Reported measurements

formula	unit cell (measured)
ScSi (CrB type)	a = 3.99 Å, b = 9.86 Å
LaIr4Sb8Sn4 (Im-3, filled skutterudite)	a = 9.289 Å
Ca2Al1.5Mn1.5(SiO4)3OH (piemontite, 298 K)	a = 8.95 Å, b = 5.7 Å
Tl2LiAlF6 (R-3m, 12L elpasolite, Cs2NaCrF6 type, metastable high-pressure form)	a = 5.867 Å, c = 28.31 Å